Values from experiment

When Ni(NO3)2(H2O)6 (hydrate loses water, 6 to 4) is measured, the melting point is 57 °C.
When Li2ZrF6 (incongruent) is measured, the melting point is 570 °C.
When Zr0.913Y0.087O1.957 (approximate) is measured, the melting point is 2700 °C.
When Mn5Ge2 (congruent) is measured, the melting point is 920 °C.
Researchers measured BeCl2 and found that its melting point is 399.2 °C.
Researchers measured Al and found that its melting point is 659.8 °C.
When SeS2 is measured, the melting point is 100 °C.
When TmI3 is measured, the melting point is 1015 °C.
When KBr is measured, the melting point is 730 °C.
Researchers measured VO(OTeF5)3 (approximate) and found that its melting point is 27 °C.
Researchers measured Ca and found that its melting point is 841 °C.
When KPO3 is measured, the melting point is 798 °C.
When CoGeTe (orthorhombic, incongruent, approximate) is measured, the melting point is 725 °C.
When CeBr3 (hexagonal) is measured, the melting point is 733 °C.
Researchers measured GaAs (congruent, under 0.9 atm dissociation pressure) and found that its melting point is 1238 °C.
Researchers measured RbH2PO4 (I, zero-pressure intercept of fitted melting curve, sealed capsule) and found that its melting point is 292.1 °C.
When Al2O3 (R-3c, corundum, 99.2% pure, fused hollow spheres) is measured, the melting point is 2040 °C.
When NH4HSO4 is measured, the melting point is 144 °C.
Researchers measured POFBr2 and found that its melting point is -117.2 °C.
When LaGa (incongruent (peritectic decomposition)) is measured, the melting point is 1010 °C.
When PuCl3 is measured, the melting point is 755 °C.
When LiClO3(H2O)3 is measured, the melting point is 8.3 °C.
When Mo (cubic) is measured, the melting point is 2600 °C.
When CaFe4O7 (incongruent) is measured, the melting point is 1228 °C.